Co(OH)2 (298 K) | measured | standard entropy 22.3 cal/(mol K)
Sb2Te3 (298 K) | measured | standard entropy 56 cal/(mol K)
Fe5Si3 (η, 298 K) | measured | standard entropy 49.87 cal/(mol K)
ZnP2 (298 K) | measured | standard entropy 14.4 cal/(mol K)